Measurements on Se (polycrystal, for Te) yield a diffusion prefactor D0 of 5.4e-06 cm²/s.
Measurements on AgCl (for Co, 573 to 698 K) yield a diffusion prefactor D0 of 2.5e-05 cm²/s.